Reported measurements

- LuFe2O4 (powder, monoclinic M2 high-pressure form, high-pressure phase, recoverable at atmospheric pressure, 298 K): bulk modulus (measured) 170 GPa
- RbCl (Fm-3m, rocksalt, low-temperature limit): bulk modulus (measured) 18.7 GPa
- SnO2 (cassiterite, isothermal): bulk modulus (measured) 200 GPa
- CaF2 (isothermal, 298 K): bulk modulus (measured) 81.7 GPa
- Ne (solid, 18 K): bulk modulus (measured) 0.8 GPa
- SnO2 (P42/mnm, rutile, adiabatic, Hill average from single-crystal constants, 298 K): bulk modulus (measured) 212.31 GPa
- NaCl (adiabatic): bulk modulus (measured) 25.2 GPa
- AgCl0.195Br0.805 (Fm-3m, rock salt, adiabatic, 298 K): bulk modulus (measured) 40.5 GPa
- Cu (isothermal): bulk modulus (measured) 142 GPa
- KBr (isothermal, 75 K): bulk modulus (measured) 17.2 GPa
- Tb (polycrystal, 300 K): bulk modulus (measured) 42 GPa
- CaSO4 (anhydrite, isotropic polycrystalline average): bulk modulus (measured) 62.1 GPa
- RbI (Fm-3m, rock salt, adiabatic, 298 K): bulk modulus (measured) 11.09 GPa
- Pb (zero-temperature value, 0 K): bulk modulus (measured) 48.8 GPa
- KF (6-coordinated): bulk modulus (measured) 29.3 GPa
- NaNbO3 (298 K): bulk modulus (measured) 157.5 GPa
- Pu (alpha): bulk modulus (measured) 52 GPa
- MgAl2O4: bulk modulus (measured) 206 GPa
- Tm (P63/mmc, hcp, 300 K): bulk modulus (measured) 44.4 GPa
- Ga: bulk modulus (measured) 58.8 GPa
- (Mg0.2Fe0.8)3Al2Si3O12 (Ia-3d, almandite-pyrope (garnet), isothermal, K' fixed at 5.45, 298 K): bulk modulus (measured) 173 GPa
- Hg2I2 (tetragonal, adiabatic, Hill average from single-crystal constants, 298 K): bulk modulus (measured) 19.79 GPa
- Ni2SiO4 (Fd-3m, spinel (γ), isothermal, K0' set to 4.0, 298 K): bulk modulus (measured) 214 GPa
- NaCl (polycrystal, cubic, polycrystal average from single-crystal data, 293 K): bulk modulus (measured) 25 GPa
- Cs (isothermal, 298 K): bulk modulus (measured) 2 GPa
- CsI (isothermal): bulk modulus (measured) 12.5 GPa
- HoBa2Cu3O7 (powder, oxygen-deficient O7-δ): bulk modulus (measured) 167 GPa
- CeFe4P12 (Im-3, filled skutterudite): bulk modulus (measured) 162 GPa
- GeO2 (P42/mnm, tetragonal): bulk modulus (measured) 259 GPa
- S (orthorhombic, adiabatic, 298 K): bulk modulus (measured) 7.2 GPa
- NH4H2PO4 (tetragonal, Reuss value from single-crystal elastic constants, 298 K): bulk modulus (measured) 27.5 GPa
- Mg3Al2Si3O12 (pyrope, 298 K): bulk modulus (measured) 174.3 GPa